Task: give the experimental result for USi2 (P6/mmm, β, AlB2 type).
Answer: density 9.25 g/cm³

Q: What density has been measured for SrSn(PO4)2 (C2/c, X-ray density, 298 K)?
A: 4.146 g/cm³.

Q: What density has been measured for Sb2O5(H2O)4.3 (powder, crystalline antimonic acid (cubic))?
A: 4.27 g/cm³.

Q: What density has been measured for MnCO3 (amorphous)?
A: 3.125 g/cm³.

Q: What density has been measured for NaH?
A: 1.364 g/cm³.

Q: What density has been measured for BaTiO3?
A: 6.03 g/cm³.

Task: give the experimental result for CaV2O6(H2O)4 (P-1, rossite).
Answer: density 2.45 g/cm³

Q: What density has been measured for Fe2B (I4/mcm, CuAl2 type)?
A: 7.43 g/cm³.